Laboratory data

When InN (along c, 560 K) is measured, the linear thermal expansion coefficient is 3.7 10⁻⁶/K.

Researchers measured CuIn5S8 (spinel) and found that its linear thermal expansion coefficient is 11 10⁻⁶/K.

When SiO2 (amorphous, silica glass, fibre) is measured, the linear thermal expansion coefficient is 0.54 10⁻⁶/K.

Researchers measured Ti (Im-3m, β, body-centered cubic, 1173 to 1343 K) and found that its linear thermal expansion coefficient is 12 10⁻⁶/K.

Researchers measured Mg1.76Fe0.24SiO4 (olivine, natural sample, along c, 296 to 1333 K) and found that its linear thermal expansion coefficient is 18 10⁻⁶/K.

Researchers measured EuS (300 to 800 K) and found that its linear thermal expansion coefficient is 15 10⁻⁶/K.

When Ir0.748Os0.252 (polycrystal, 933 K) is measured, the linear thermal expansion coefficient is 6.7 10⁻⁶/K.

When WSi2 (298 to 773 K) is measured, the linear thermal expansion coefficient is 7.8 10⁻⁶/K.

Researchers measured Si3N4 (P63/m, β, bulk, 298 to 773 K) and found that its linear thermal expansion coefficient is 1.5 10⁻⁶/K.

Researchers measured Ca0.98Mn0.87Mg0.10SiO4 (glaucochroite, Pbnm setting, along a, 298 to 1073 K) and found that its linear thermal expansion coefficient is 10 10⁻⁶/K.

Researchers measured Al2O3 (ceramic, α (corundum), 293 to 1273 K) and found that its linear thermal expansion coefficient is 8.6 10⁻⁶/K.

Researchers measured Os (P63/mmc, hcp, in the basal plane, 323 K) and found that its linear thermal expansion coefficient is 4 10⁻⁶/K.

When Lu2(WO4)3 (orthorhombic, along c, 293 to 1073 K) is measured, the linear thermal expansion coefficient is -8.3 10⁻⁶/K.

Researchers measured Al (273 to 373 K) and found that its linear thermal expansion coefficient is 24 10⁻⁶/K.

When Al2O3 (α, in the basal plane, 298 to 573 K) is measured, the linear thermal expansion coefficient is 7.5 10⁻⁶/K.

Researchers measured Ni and found that its linear thermal expansion coefficient is 13 10⁻⁶/K.

When As2Se3 (amorphous) is measured, the linear thermal expansion coefficient is 21 10⁻⁶/K.

When RbI (283 K) is measured, the linear thermal expansion coefficient is 39 10⁻⁶/K.

When Nb3Sn (293 K) is measured, the linear thermal expansion coefficient is 7.2 10⁻⁶/K.

When Ba (Im-3m, bcc, 273 to 373 K) is measured, the linear thermal expansion coefficient is 20 10⁻⁶/K.

Researchers measured MgCO3 (magnesite, along c, 298 K) and found that its linear thermal expansion coefficient is 21 10⁻⁶/K.

Researchers measured Cu (1300 K) and found that its linear thermal expansion coefficient is 26 10⁻⁶/K.

When NaF (293 K) is measured, the linear thermal expansion coefficient is 36 10⁻⁶/K.

Researchers measured MgO (approximate, 298 K) and found that its linear thermal expansion coefficient is 10 10⁻⁶/K.